Laboratory data

Experiment gives Co (99% Co) a Curie temperature of 1120 °C.
Experiments find that Ba3Co2Fe24O41 has a Curie temperature of 403 °C.
Experiments find that BaFe12O19 (ceramic, sintered magnet) has a Curie temperature of 450 °C.
Experiments find that Ni0.5Zn0.5Fe2O4 (ceramic, spinel) has a Curie temperature of 250 °C.
Experiment gives Li0.5Fe2.5O4 (spinel) a Curie temperature of 645 °C.
Experiments find that Mn0.848Fe2.152O4 (spinel) has a Curie temperature of 313 °C.
Experiments find that BaFe11.5Cu0.333V0.167O19 (P63/mmc, ceramic, M-type hexagonal ferrite) has a Curie temperature of 435 °C.
Experiments find that Fe0.75Pt0.25 has a Curie temperature of 80 °C.